compound, source, refractive index
"BaSi2O5 (at 589 nm, sanbornite, greatest principal value)", experimental, 1.6
"MgAl2O4 (Fd-3m, ceramic, at 3000 nm, spinel)", experimental, 1.7
"Na2SiO3 (at 589 nm, orthorhombic, least principal value)", experimental, 1.5
"SiO2 (amorphous, at 589 nm, lechatelierite, natural vitreous silica)", experimental, 1.5
"SiO2 (P41212, at 589 nm, low (α) cristobalite, mean over directions)", experimental, 1.5
"KHF2 (at 589 nm, least principal value)", experimental, 1.3
KCl (at 1030 nm), experimental, 1.5
"Mg6Fe(CO3)(OH)13(H2O)4 (P63/mmc, at 589 nm, brugnatellite, along c)", experimental, 1.5
"Sr5(VO4)3F (at 589 nm, middle principal value)", experimental, 1.9
"K5Nd(SO4)4 (at 591 nm, least principal value)", experimental, 1.6
"NaCl (film, at 58000 nm)", experimental, 1.4
"PbMoO4 (I41/a, at 501.6 nm, tetragonal, along c)", experimental, 2.3
"GeO2 (tetragonal, greatest principal value)", experimental, 2
"NH4HSO4 (at 589 nm, least principal value, 298 K)", experimental, 1.5
"PbCO3 (at 589 nm, cerussite, single listed index)", experimental, 2.1
"SiO2 (film, at 1500 nm, indicative, varies with preparation)", experimental, 1.4
"SiO2 (amorphous, at 3303 nm, fused silica)", experimental, 1.4
"Cs (film, at 253.6 nm)", experimental, 0.92
"CePO4(H2O) (at 589 nm, rhabdophane, natural mineral, mixed rare earths, along c)", experimental, 1.7
"SiO2 (at 589 nm, high quartz, along c, 853 K)", experimental, 1.5
"GaAs (at 5000 nm, cubic, -43m)", experimental, 3.3
"Rb2Cd(SO4)2(H2O)6 (at 656 nm, least principal value)", experimental, 1.5
"(UO3)5(SiO2)2(H2O)6 (Fddd, at 589 nm, soddyite, middle principal value)", experimental, 1.7
"Fe7Si8O22(OH)2 (at 589 nm, grunerite, monoclinic, least principal value)", experimental, 1.7